- AlSb (cubic): hole mobility (experimental) 400 cm²/(V s)